Measurements on SiO2 (amorphous, 298 to 773 K) yield a linear thermal expansion coefficient of 0.527 10⁻⁶/K.

Measurements on Rb3C60 (298 K) yield a linear thermal expansion coefficient of 28 10⁻⁶/K.

Measurements on Cr2(MoO4)3 (above the phase transition, bulk dilatometric value) yield a linear thermal expansion coefficient of -9.39 10⁻⁶/K.

By experiment, one obtains for CeS1.36 (293 to 1273 K) a linear thermal expansion coefficient of 12.6 10⁻⁶/K.

Measurements on BeAl2O4 (chrysoberyl, Cr-doped (alexandrite), along b, 298 K) yield a linear thermal expansion coefficient of 6.1 10⁻⁶/K.

Measurements on ZnS (300 K) yield a linear thermal expansion coefficient of 6.2 10⁻⁶/K.

By experiment, one obtains for Al (EC grade conductor aluminum) a linear thermal expansion coefficient of 23 10⁻⁶/K.

By experiment, one obtains for Pt (mean, from total elongation 0-100 °C, 273 to 373 K) a linear thermal expansion coefficient of 9 10⁻⁶/K.

By experiment, one obtains for BeO (ceramic, mean) a linear thermal expansion coefficient of 9.54 10⁻⁶/K.

By experiment, one obtains for Al2O3 (along c, 273 to 1600 K) a linear thermal expansion coefficient of 8.98 10⁻⁶/K.

Measurements on TiO2 (P42/mnm, rutile, along a) yield a linear thermal expansion coefficient of 7.81 10⁻⁶/K.

By experiment, one obtains for HfN (porosity 3.1%, 293 to 1373 K) a linear thermal expansion coefficient of 6.9 10⁻⁶/K.